{"formula": "In (polycrystal, tetragonal, derived from measured elastic moduli)", "source": "lab-measured", "Poisson's ratio": 0.45}
{"formula": "GdB6 (from elastic constants, c12/(c11+c12), along [100], 200 K)", "source": "lab-measured", "Poisson's ratio": 0.099}
{"formula": "TaC0.90 (Fm-3m, polycrystal, B1, 298 K)", "source": "lab-measured", "Poisson's ratio": 0.15}
{"formula": "Gd (P63/mmc, hcp)", "source": "lab-measured", "Poisson's ratio": 0.26}
{"formula": "NiCoCrMn (polycrystal)", "source": "lab-measured", "Poisson's ratio": 0.25}
{"formula": "Ge (cubic)", "source": "lab-measured", "Poisson's ratio": 0.28}
{"formula": "PbTe", "source": "lab-measured", "Poisson's ratio": 0.22}
{"formula": "ZrC (ceramic, cubic, polycrystal average computed from measured single-crystal data, 293 K)", "source": "lab-measured", "Poisson's ratio": 0.2}
{"formula": "Al2O3 (ceramic, 99.8% Al2O3, 0.2% MgO, 96% dense, 293 K)", "source": "lab-measured", "Poisson's ratio": 0.25}
{"formula": "Ir (Fm-3m, polycrystal, fcc, derived from measured elastic moduli)", "source": "lab-measured", "Poisson's ratio": 0.26}
{"formula": "Ge (-S12/S11 from single-crystal elastic constants, along [100], 298 K)", "source": "lab-measured", "Poisson's ratio": 0.25}
{"formula": "Zr (polycrystal)", "source": "lab-measured", "Poisson's ratio": 0.35}
{"formula": "BaSO4 (Pnma, polycrystal, barite, natural massive barite)", "source": "lab-measured", "Poisson's ratio": 0.27}
{"formula": "TaC (298 K)", "source": "lab-measured", "Poisson's ratio": 0.24}
{"formula": "WC (hexagonal)", "source": "lab-measured", "Poisson's ratio": 0.26}
{"formula": "Al", "source": "lab-measured", "Poisson's ratio": 0.34}
{"formula": "Al2O3 (ceramic, 99.9% purity, 293 K)", "source": "lab-measured", "Poisson's ratio": 0.22}
{"formula": "Ca3TaGa3Si2O14 (langasite type, stress along c, strain along a, along c, 290 K)", "source": "lab-measured", "Poisson's ratio": 0.32}
{"formula": "Si3N4 (ceramic, HIPed, with Mg, Fe, Al, W additives or impurities)", "source": "lab-measured", "Poisson's ratio": 0.28}
{"formula": "WC1.007 (ceramic, hot-pressed, 15% porosity, adjusted to zero porosity, 298 K)", "source": "lab-measured", "Poisson's ratio": 0.18}
{"formula": "ZnS", "source": "lab-measured", "Poisson's ratio": 0.29}
{"formula": "Si (diamond structure, along [100], 298 K)", "source": "lab-measured", "Poisson's ratio": 0.28}
{"formula": "GaP", "source": "lab-measured", "Poisson's ratio": 0.24}
{"formula": "U3Si2 (P4/mbm, β, D5a)", "source": "lab-measured", "Poisson's ratio": 0.17}
{"formula": "LiAlSiO4 (β, from measured elastic constants, load along c, along c)", "source": "lab-measured", "Poisson's ratio": 0.35}
{"formula": "Cu (isotropic, typical value, 298 K)", "source": "lab-measured", "Poisson's ratio": 0.34}
{"formula": "Pt (Fm-3m, fcc)", "source": "lab-measured", "Poisson's ratio": 0.4}
{"formula": "CoO (polycrystal, cubic, 293 K)", "source": "lab-measured", "Poisson's ratio": 0.33}
{"formula": "Ni80P20 (amorphous, 293 K)", "source": "lab-measured", "Poisson's ratio": 0.39}
{"formula": "Cu (cold-worked)", "source": "lab-measured", "Poisson's ratio": 0.35}
{"formula": "Rb", "source": "lab-measured", "Poisson's ratio": 0.3}
{"formula": "LiNbO3 (trigonal, Hill average of single-crystal constants, adiabatic, 298 K)", "source": "lab-measured", "Poisson's ratio": 0.26}